Experimental results

| composition | linear thermal expansion coefficient [10⁻⁶/K], measured |
|---|---|
| C (graphite, in the basal plane, 273 to 373 K) | -1.2 |
| Mo (powder, 323 to 723 K) | 4.7 |
| Fe2SiO4 (873 K) | 10.5 |
| Al4SiO8 (orthorhombic, along b, 573 to 1173 K) | 5.6 |
| NbB2 (along c, 300 to 1000 K) | 9.21 |
| B4C (ceramic, dense, 303 to 1273 K) | 6 |
| Y2W3O12 (along a, 473 to 1173 K) | -7.38 |
| Be (hexagonal, 302 K) | 11.3 |